As measured, CuTiZr(PO4)3 (powder, sintered at 1300 °C in argon) is found to have a unit cell of a = 8.69 Å, c = 21.76 Å. As measured, Bi (powder, 99.995% Bi filings, 293 K) is found to have a unit cell of c = 11.86 Å. AgI (hexagonal) was studied experimentally, and its unit cell equals a = 4.58 Å, c = 7.49 Å. As measured, Ag2S (α, monoclinic) is found to have a unit cell of a = 4.23 Å, b = 6.91 Å, c = 7.87 Å. As measured, Cu5Yb (P6/mmm, CaCu5 type) is found to have a unit cell of a = 5.04 Å, c = 4.15 Å. ZnO (P63mc, film, wurtzite, strained sprayed film on glass, 0.05 M precursor, 298 K) was studied experimentally, and its unit cell equals c = 5.19 Å. MgAlB14 was studied experimentally, and its unit cell equals a = 5.85 Å, b = 10.31 Å, c = 8.12 Å. Gd6Mn23H22 was studied experimentally, and its unit cell equals a = 12.97 Å. As measured, Zn(UO2)2(AsO4)2(H2O)10 (P42/n, meta-lodevite) is found to have a unit cell of a = 7.16 Å, c = 17.2 Å. Fe8Be6Si6O24S2 (P-43n, danalite) was studied experimentally, and its unit cell equals a = 8.22 Å. As measured, (NO)2IrF6 (powder, hexagonal) is found to have a unit cell of a = 10.01 Å, c = 3.53 Å. As measured, Ni(ClO3)2(H2O)6 (Pa-3) is found to have a unit cell of a = 10.32 Å. As measured, Cu5FeS4 (P-421c, low-bornite, tetragonal, 298 K) is found to have a unit cell of a = 10.94 Å, c = 21.88 Å. As measured, TlS (R-3m, α-NaFeO2 type, 298 K) is found to have a unit cell of a = 3.94 Å, c = 21.79 Å. Na3NbO4 (orthorhombic) was studied experimentally, and its unit cell equals a = 13.81 Å, b = 13.41 Å, c = 9.58 Å. As measured, (NH4)2S2O3 is found to have a unit cell of a = 10.22 Å, b = 6.5 Å, c = 8.82 Å.